What is the band gap of Mo0.5Ru0.5? It has none, as it is a metal.

Ge13Lu3Ru4 is a metal, with no band gap.